Laboratory data

As measured, PbSe (Fm-3m, rock salt, 298 K) is found to have an electron mobility of 1200 cm²/(V s).

KCl (drift, 298 K) was studied experimentally, and its electron mobility equals 10 cm²/(V s).

As measured, GaAs (F-43m, zincblende, 300 K) is found to have an electron mobility of 9200 cm²/(V s).

As measured, PbTe (Fm-3m, cubic, 77 K) is found to have an electron mobility of 31600 cm²/(V s).

As measured, InSb (film, 2e+16 carriers per cm³, 8 um film on Si with CaF2 buffer, 298 K) is found to have an electron mobility of 65000 cm²/(V s).

SnO2 (film, 4e+20 carriers per cm³, doped with 11.0 mole % Sb, spray hydrolysis at 650 C, Hall) was studied experimentally, and its electron mobility equals 3 cm²/(V s).

As measured, Si (n-type, 1.5 ohm cm, 300 K) is found to have an electron mobility of 1500 cm²/(V s).

HfSe2 (n-type, iodine-transported crystal, Hall) was studied experimentally, and its electron mobility equals 1.589 cm²/(V s).

NbO2 (low-temperature phase (distorted rutile), polaron, along c, drift, 435 K) was studied experimentally, and its electron mobility equals 0.22 cm²/(V s).

HgSe (n-type, 300 K) was studied experimentally, and its electron mobility equals 15000 cm²/(V s).

GaAs (F-43m, 1e+18 carriers per cm³, zincblende, 298 K) was studied experimentally, and its electron mobility equals 2000 cm²/(V s).

As measured, In2O3 (film, 6.4e+19 carriers per cm³, Sn and Zr co-doped, sputtered at 35 W) is found to have an electron mobility of 36.12 cm²/(V s).

As measured, GaN (film, unintentionally doped n-type, MBE-grown without surfactant, Hall) is found to have an electron mobility of 6 cm²/(V s).

Ga0.28Al0.72Sb (polycrystal, n-type, Te-doped, apparent mobility, Hall, 300 K) was studied experimentally, and its electron mobility equals 30 cm²/(V s).

As measured, ZnO (P63mc, wurtzite, low doping, upper value reached) is found to have an electron mobility of 200 cm²/(V s).

As measured, C (Fd-3m, diamond, high-purity undoped, microwave plasma CVD, drift, 400 K) is found to have an electron mobility of 2000 cm²/(V s).

Si (relatively pure, 300 K) was studied experimentally, and its electron mobility equals 1450 cm²/(V s).

In0.18Ga0.82Sb (film, 5.6e+15 carriers per cm³, n-type LPE layer, temperature not stated in table) was studied experimentally, and its electron mobility equals 15800 cm²/(V s).

As measured, Cd2SnO4 (amorphous, film, 2.9e+20 carriers per cm³, pulsed laser deposited in nitrogen at 500 °C) is found to have an electron mobility of 44.7 cm²/(V s).

InP (low-field) was studied experimentally, and its electron mobility equals 5370 cm²/(V s).

Si (film, n-type polycrystalline film, Sn prelayer, grains up to 1 um, after hydrogenation, Hall, 300 K) was studied experimentally, and its electron mobility equals 140 cm²/(V s).

As measured, In2O3 (film, 4.7e+18 carriers per cm³, doped 1 at.% Zn, spray pyrolysis, as grown, Hall, 298 K) is found to have an electron mobility of 6.7 cm²/(V s).

GaAs (film, 1.6e+14 carriers per cm³, n-type, high-purity epitaxial layer, before irradiation, Hall, 300 K) was studied experimentally, and its electron mobility equals 7690 cm²/(V s).

In2O3 (film, 1.7e+17 carriers per cm³, body-centred cubic, Zn-doped, 3 at.% Zn/In in solution, Hall) was studied experimentally, and its electron mobility equals 4.28 cm²/(V s).

As measured, GaP (F-43m, 1e+19 carriers per cm³, zincblende, 300 K) is found to have an electron mobility of 95 cm²/(V s).

As measured, GaN (film, n-type, before Mn implantation, approximate, Hall, 298 K) is found to have an electron mobility of 600 cm²/(V s).

In0.52Al0.48As (n-type, doped, majority carrier, 298 K) was studied experimentally, and its electron mobility equals 900 cm²/(V s).

Si (Fd-3m, diamond cubic, mean bulk value, 300 K) was studied experimentally, and its electron mobility equals 1439 cm²/(V s).

As measured, AgInSe2 (I-42d, chalcopyrite, n-type) is found to have an electron mobility of 600 cm²/(V s).

As measured, Ga0.51In0.49P (n-type, doped, majority carrier, 298 K) is found to have an electron mobility of 1000 cm²/(V s).

As measured, Bi2Te3 (298 K) is found to have an electron mobility of 800 cm²/(V s).

ZnO (film, highest reported for thin films, Hall) was studied experimentally, and its electron mobility equals 440 cm²/(V s).